{"formula": "Cu2O (self-diffusion, Cu-deficient, O2 pressure 6.687 hPa, for Cu, 1273 K)", "source": "lab-measured", "diffusion coefficient [cm²/s]": 4.6e-08}
{"formula": "GdBaCo2O5 (double perovskite, self-diffusion, oxygen excess O5+delta, for O, 873 K)", "source": "lab-measured", "diffusion coefficient [cm²/s]": 7e-10}
{"formula": "Ni2Si (polycrystal, orthorhombic, volume diffusion, Ge tracer used in lieu of Si, for Ge, 983 K)", "source": "lab-measured", "diffusion coefficient [cm²/s]": 5e-15}
{"formula": "CdSe (interdiffusion, chalcogen saturated, extrapolated to pure compound, for Te, 823 K)", "source": "lab-measured", "diffusion coefficient [cm²/s]": 3e-14}
{"formula": "Fe (γ, 0-2.0 at% Si, for Si, 1479 K)", "source": "lab-measured", "diffusion coefficient [cm²/s]": 4e-10}
{"formula": "La0.5Sr0.5MnO3 (perovskite, tracer, oxygen-nonstoichiometric O3-x, for O, 1173 K)", "source": "lab-measured", "diffusion coefficient [cm²/s]": 3e-12}
{"formula": "AgBr (0.6-1 mol% Pb, for Pb, 622 K)", "source": "lab-measured", "diffusion coefficient [cm²/s]": 1e-07}
{"formula": "CdTe (preannealed with Cd, single component, Hg pressure 2 atm, for Hg, 673 K)", "source": "lab-measured", "diffusion coefficient [cm²/s]": 1.89e-15}
{"formula": "Cu2O (tracer self-diffusion, oxygen pressure 0.01 cm Hg, for Cu, 1273 K)", "source": "lab-measured", "diffusion coefficient [cm²/s]": 3.2e-08}
{"formula": "Si (polycrystal, effective value in polysilicon, retarded by grain-boundary trapping, approximate, for H, 523 K)", "source": "lab-measured", "diffusion coefficient [cm²/s]": 1e-13}
{"formula": "Ni (γ, for O, 1173 K)", "source": "lab-measured", "diffusion coefficient [cm²/s]": 7e-10}
{"formula": "GaAs (diffused through SiO2 film, for Te, 1273 K)", "source": "lab-measured", "diffusion coefficient [cm²/s]": 1e-13}
{"formula": "Ni (for H, 308 K)", "source": "lab-measured", "diffusion coefficient [cm²/s]": 1.6e-09}
{"formula": "Fe (γ, for C, 1273 K)", "source": "lab-measured", "diffusion coefficient [cm²/s]": 2.2e-07}
{"formula": "NaCl (solid at melting point, for Cl, 1073 K)", "source": "lab-measured", "diffusion coefficient [cm²/s]": 6.6e-09}
{"formula": "Zr (α, for Al, 1108 K)", "source": "lab-measured", "diffusion coefficient [cm²/s]": 3.4e-13}
{"formula": "Fe (γ, for Fe, 1273 K)", "source": "lab-measured", "diffusion coefficient [cm²/s]": 3e-12}
{"formula": "Fe (γ, for Ni, 1273 K)", "source": "lab-measured", "diffusion coefficient [cm²/s]": 2.5e-12}
{"formula": "Pr0.15Sm0.15Ce0.35Zr0.35O2 (bulk, oxygen-deficient, LaNiPt-loaded catalyst, for O, 973 K)", "source": "lab-measured", "diffusion coefficient [cm²/s]": 3e-14}
{"formula": "Ti (Im-3m, bcc, for Ta, 1869 K)", "source": "lab-measured", "diffusion coefficient [cm²/s]": 6.03e-08}
{"formula": "La0.80Sr0.20MnO3 (perovskite, tracer D*, pO2 1 atm, for O, 1273 K)", "source": "lab-measured", "diffusion coefficient [cm²/s]": 1.33e-11}
{"formula": "AgBr (for Na, 573 K)", "source": "lab-measured", "diffusion coefficient [cm²/s]": 2.3e-09}
{"formula": "CdS (for Yb, 1233 K)", "source": "lab-measured", "diffusion coefficient [cm²/s]": 1.3e-09}
{"formula": "SiO2 (amorphous, for H2, 573 K)", "source": "lab-measured", "diffusion coefficient [cm²/s]": 6.3e-08}